Experimental results

| formula | melting point [°C], experimental |
|---|---|
| AuSn (NiAs type) | 418 |
| Mo2B (tetragonal) | 2280 |
| Yb2O3 (C-type cubic Mn2O3 type) | 2350 |
| BeO (P63mc, wurtzite) | 2530 |
| LiNO3(H2O)3 | 30 |
| ZnI2(H2O)2 (congruent, salt hydrate) | 27 |
| Ta0.252Mo0.748 (polycrystal, arc melted) | 2700 |
| Tm | 1520 |
| TiN | 3200 |
| TiAl (P4/mmm, γ, L1_0, approximate) | 1450 |
| IF5 | 8.5 |